Measured properties

Task: give the experimental result for Eu0.01WO3 (relative to EuF3, for Eu, 80 K).
Answer: isomer shift 0.24 mm/s

Q: What isomer shift has been measured for Sb (polycrystal, relative to BaSnO3 source at 100 K, for Sb, 100 K)?
A: -11.4 mm/s.

Task: give the experimental result for Li0.5Mg0.3Cr1.25Fe1.05O4 (ceramic, spinel, against alpha-Fe, octahedral B site, for Fe, 77 K).
Answer: isomer shift 0.43 mm/s

Q: What isomer shift has been measured for CsMnF3 (relative to BaAl4, corrected for zero-point motion, for Cs, 4.2 K)?
A: -0.313 mm/s.